Experimental results

- Fe1.18Rh0.82O3: Néel temperature (experimental) 628 K
- RuSr2GdCu2O8 (P4/mmm, Ru1212, Ru sublattice order, approximate): Néel temperature (experimental) 136 K
- CeAl2: Néel temperature (experimental) 3.8 K
- Ce7Ni3 (P63mc, Th7Fe3 type): Néel temperature (experimental) 1.7 K
- UPt3 (weak antiferromagnetic order, seen only by neutrons): Néel temperature (experimental) 5 K
- NiO (slightly nonstoichiometric Ni(1-δ)O, prepared at 1100 C, in 7 T field): Néel temperature (experimental) 530 K
- LaMnO3 (Pnma, orthorhombic perovskite, approximate; paramagnetic to canted antiferromagnetic): Néel temperature (experimental) 140 K
- PrBa2Cu3O6.92 (orthorhombic, Pr sublattice ordering): Néel temperature (experimental) 16.8 K
- Rb2NiCl4(H2O)2: Néel temperature (experimental) 4.6 K
- DySb (Fm-3m, NaCl type, first-order transition): Néel temperature (experimental) 9.5 K
- CuCl2 (C2/m, distorted CdI2 type, monoclinic, approximate; transition to spiral (helimagnetic) order): Néel temperature (experimental) 24 K
- MnO (Fm-3m, NaCl type): Néel temperature (experimental) 122 K
- CsMnF4(H2O)2 (weak ferromagnet, susceptibility peak): Néel temperature (experimental) 1.55 K
- FeGe (B35): Néel temperature (experimental) 412 K
- GdVO3 (V sublattice ordering): Néel temperature (experimental) 113 K
- La2Cu2O5: Néel temperature (experimental) 117 K
- HoZn2: Néel temperature (experimental) 12 K
- FeF3 (rhombohedral α, canted antiferromagnet, critical-exponent fit of hyperfine field): Néel temperature (experimental) 363.12 K
- Fe2O3 (α, rhombohedral): Néel temperature (experimental) 950 K
- DyVO4 (zircon type): Néel temperature (experimental) 3.07 K
- CuCrO2: Néel temperature (experimental) 24.2 K
- MnMoO4: Néel temperature (experimental) 13 K
- Tb2Mo3Si4 (approximate): Néel temperature (experimental) 19 K
- CeSb (approximate value): Néel temperature (experimental) 16 K